formula & method & density [g/cm³] \\
\hline
Ca2B2O5 (P21/c) & experiment & 2.85 \\
FeS2 (marcasite, specific gravity) & experiment & 4.887 \\
KI & experiment & 3.175 \\
Ag2Hg3 (Im-3m, moschellandsbergite (γ-phase silver amalgam), cubic) & experiment & 13.48 \\
Mg2Al4Si5O18 (Cccm, low cordierite, hydrous, about 0.56 H2O and minor alkalis in channels) & experiment & 2.57 \\
PbAlF3(OH)2 (P-1, artroeite) & experiment & 5.36 \\
Cu9S5 (Fm-3m, digenite) & experiment & 5.546 \\
Pb7Bi4Se13 (monoclinic, X-ray density, 298 K) & experiment & 7.96 \\